Bi2Te3 (density-of-states) by measurement -> electron mass 0.58 m_e
Eu8Ga16Ge30 (I-43m, α, type VIII clathrate, n-type, deduced from transport) by measurement -> electron mass 1.5 m_e
InAs (1.3e+18 carriers per cm³, n-type, heavily doped, at Fermi level) by measurement -> electron mass 0.034 m_e
PbTe (Fm-3m, cubic, transverse) by measurement -> electron mass 0.024 m_e
SiC (F-43m, zincblende) by measurement -> electron mass 0.31 m_e
Si (high purity n-type, transverse, 1.26 K) by measurement -> electron mass 0.19 m_e
CdTe (F-43m, zincblende) by measurement -> electron mass 0.096 m_e
GaP (F-43m, zincblende) by measurement -> electron mass 0.35 m_e
Ge (Fd-3m, diamond, transverse, 4.2 K) by measurement -> electron mass 0.082 m_e
GaAs (Γ valley, 298 K) by measurement -> electron mass 0.067 m_e
PbTe (band curvature mass, one valley, transverse, 298 K) by measurement -> electron mass 0.029 m_e
CdSnAs2 (I-42d, chalcopyrite, 300 K) by measurement -> electron mass 0.015 m_e
ZnSiP2 (I-42d, 300 K) by measurement -> electron mass 0.11 m_e
GaAs (film, n-type VPE, ND 7.35e14 cm-3, cyclotron mass at 337 um, about 21 kOe, 4.2 K) by measurement -> electron mass 0.067 m_e
CdS (P63mc, wurtzite, transverse) by measurement -> electron mass 0.17 m_e
GaAs (F-43m, zincblende, 300 K) by measurement -> electron mass 0.063 m_e
GaP (conduction band, at 119 um wavelength, transverse) by measurement -> electron mass 0.25 m_e
GaN by measurement -> electron mass 0.22 m_e
GaAs (F-43m, zincblende, density-of-states, 300 K) by measurement -> electron mass 0.068 m_e
SiC (3C, density-of-states) by measurement -> electron mass 0.72 m_e
ZnO (bare mass, magnetic field parallel to c, in the basal plane) by measurement -> electron mass 0.28 m_e
Cd3As2 (at bottom of first conduction band, n-type) by measurement -> electron mass 0.012 m_e
Ge (transverse, 4 K) by measurement -> electron mass 0.082 m_e
SiC (3C, n-type, transverse) by measurement -> electron mass 0.24 m_e